Reported measurements

[experimental] Zr0.70Mo0.30 (amorphous, film): superconducting temperature = 4.3 K
[experimental] DyBa2Cu3O7 (Pmmm, 123, maximum Tc; O7-delta): superconducting temperature = 93 K
[experimental] Ga5V2 (tetragonal, Mn2Hg5 type): superconducting temperature = 3.5 K
[experimental] Ta7Pt3: superconducting temperature = 1.5 K
[experimental] Nb3Al: superconducting temperature = 19 K
[experimental] La1.8Sr0.2CuO4 (onset; oxygen-deficient, O4-δ): superconducting temperature = 38 K
[experimental] TiN (film, 100 nm thick on sapphire): superconducting temperature = 4.4 K
[experimental] Tl2Ba2Ca2Cu3O10 (Tl2223): superconducting temperature = 122 K
[experimental] FeS (tetragonal): superconducting temperature = 5 K
[experimental] Cu2Mo6O2S6 (hR15 (Mo6PbS8)): superconducting temperature = 9 K
[experimental] Fe0.2Co0.2Ni0.2Rh0.2Ir0.2Zr2 (I4/mcm, CuAl2 type): superconducting temperature = 4.7 K
[experimental] YBa2Cu2.9Ni0.1O7 (ceramic, nominal composition, oxygen content 7-delta): superconducting temperature = 80 K
[experimental] FeSe (film, onset, approximate, film only one or two monolayers thick, not bulk): superconducting temperature = 40 K
[experimental] SrPt4Ge12 (Im-3, filled skutterudite): superconducting temperature = 5.1 K
[experimental] YBa2Cu3O6.9 (powder, onset, oxygen content estimated, minor secondary phases): superconducting temperature = 91 K
[experimental] Co0.002Mo0.815Re0.185: superconducting temperature = 5.8 K
[experimental] Ti0.70Nb0.25Re0.05 (annealed 1100 C, quenched, cold drawn 99.9%): superconducting temperature = 6.8 K
[experimental] HoMo6Se8 (R-3, Chevrel phase, rhombohedral): superconducting temperature = 6.1 K
[experimental] TaN (Fm-3m, NaCl type): superconducting temperature = 14 K
[experimental] NdBaSrCu3O7.01 (tetragonal): superconducting temperature = 64 K
[experimental] Mo3Ge: superconducting temperature = 1.4 K
[experimental] HgBa2CuO4 (polycrystal): superconducting temperature = 93 K
[experimental] Tl0.6Pb0.2Bi0.2Sr1.8Ba0.2Ca2Cu3O9 (Tl-1223, Ag-sheathed tape, oxygen content 9+delta): superconducting temperature = 110 K
[experimental] HgBa2CaCu2O6.5 (nominal composition): superconducting temperature = 128 K